YNi5 is a metal, with no energy gap.

YbNi2B2C is a metallic conductor, and has no energy gap.